compound & method & defect level below the conduction band [eV] \\
\hline
GaN (film, triply charged (3+) state, Mg-doped, Coulomb term neglected, for N vacancy, 10 K) & experiment & 0.53 \\
Ge (third acceptor level 2-/3-, substitutional, for Ag) & experiment & 0.09 \\
Si (donor level, for Au) & experiment & 0.76 \\
KCl (thermal ionization energy of F' centre, from thermal lifetime, for F' centre (anion vacancy with two electrons)) & experiment & 0.44 \\
Si (electron trap, from Arrhenius plot, for Pt) & experiment & 0.23 \\
Si (probably acceptor, for Co-H complex) & experiment & 0.26 \\
SiC (P63mc, film, 4H, acceptor, Z1/2 centre, negative-U two-electron emission, for C vacancy) & experiment & 0.63 \\
Si (acceptor, 0/- transition, for E-center (vacancy-P, vacancy-As or vacancy-Sb pair)) & experiment & 0.44 \\